Experiments find that MnFeO3 has a Néel temperature of 38 K.